Reported measurements

Q: What linear thermal expansion coefficient has been measured for BeO (along a, 301 to 525 K)?
A: 7.1 10⁻⁶/K.